By experiment, one obtains for Pu (δ', face-centred tetragonal, face-centred tetragonal cell, 738 K) a unit cell of a = 4.701 Å, c = 4.489 Å.

Measurements on Cu5.9Ag1.3Pb1.2Bi11.2S22 (paderaite) yield a unit cell of a = 28.44 Å, b = 3.9 Å, c = 17.55 Å.

Measurements on PbMn8O16 (coronadite, natural sample) yield a unit cell of a = 9.938 Å, b = 2.868 Å, c = 9.834 Å.

Measurements on Mn (α-Mn) yield a unit cell of a = 8.912 Å.

By experiment, one obtains for RbAg4I5 (β-Mn type) a unit cell of a = 11.2 Å.

By experiment, one obtains for B (tetragonal (tP50), approximate value) a unit cell of a = 8.75 Å, c = 5.06 Å.

By experiment, one obtains for ErAl2 a unit cell of a = 7.79 Å.

Measurements on Mo0.9685Si0.0315 (bcc solid solution) yield a unit cell of a = 3.14 Å.

By experiment, one obtains for Rh0.286Se0.714 (Pa-3, pyrite (C2), Se-rich end of studied homogeneity range) a unit cell of a = 5.985 Å.

Measurements on PrHTe (tetragonal) yield a unit cell of a = 4.42 Å, c = 9.05 Å.

By experiment, one obtains for LaNi4B (subcell a0; true superstructure cell a = 6a0, 298 K) a unit cell of a = 5.118 Å.

Measurements on H2S (cP12) yield a unit cell of a = 5.78 Å.

By experiment, one obtains for Cu5FeS4 (bornite, tetragonal (low form)) a unit cell of c = 21.88 Å.

Measurements on MoO3 (powder, α, orthorhombic) yield a unit cell of a = 3.69 Å, b = 13.84 Å, c = 3.95 Å.

Measurements on Ag4SiO4 (triclinic cell) yield a unit cell of a = 6.74 Å, b = 9.24 Å, c = 5.82 Å.

Measurements on Fe3O4 (Fd-3m, spinel, synthetic) yield a unit cell of a = 8.391 Å.

By experiment, one obtains for Tb(Fe0.68Mo0.32)12 (I4/mmm, ThMn12 type) a unit cell of a = 8.586 Å, c = 4.821 Å.

Measurements on Ni50Mn36Sn14 (Fm-3m, L2_1 austenite) yield a unit cell of a = 5.988 Å.

By experiment, one obtains for Na6Mo5P2O23(H2O)14 a unit cell of a = 15.83 Å, b = 19.876 Å, c = 10.683 Å.

By experiment, one obtains for KSnF3(H2O)0.5 (I4/m) a unit cell of a = 13.33 Å, c = 4.43 Å.

Measurements on PtAs2 (Pa-3, C2) yield a unit cell of a = 5.96 Å.

Measurements on CdI2 (P-3m1, P-3m1 polytype with c = 20.52 A) yield a unit cell of a = 4.24 Å, c = 20.52 Å.

By experiment, one obtains for UBe12.49Cu0.51 (as cast) a unit cell of a = 10.277 Å.

By experiment, one obtains for Ni (powder, in reaction product mixture) a unit cell of a = 3.523 Å.

By experiment, one obtains for SiO2 (α-cristobalite, tetragonal) a unit cell of a = 4.97 Å, c = 6.92 Å.

Measurements on Nb2O5 (TT, pseudo-hexagonal) yield a unit cell of a = 3.62 Å.

By experiment, one obtains for C60 (2D tetragonal polymer) a unit cell of a = 9.082 Å, c = 14.99 Å.

Measurements on LiBi3O4Br2 (LiBi3O4Cl2 type) yield a unit cell of a = 3.884 Å, c = 12.5 Å.

Measurements on XeOTeF4(OH)(HF)AsF6 (117 K) yield a unit cell of a = 5.047 Å, b = 7.589 Å, c = 13.873 Å.

Measurements on Co2B (tetragonal) yield a unit cell of a = 5.015 Å, c = 4.22 Å.

Measurements on Sm3Fe24Cr5 (Nd3(Fe,Ti)29 type) yield a unit cell of a = 10.585 Å, b = 8.521 Å, c = 9.684 Å.

Measurements on Ba3Ho4O9 yield a unit cell of a = 6.108 Å, c = 25.165 Å.